Values from experiment

SiO2 (coesite, 298 K) | experimental | elastic constant C25 2.6 GPa